Band gap
- YB2: 0 eV
- Cs2LiYBr6: 5.7 eV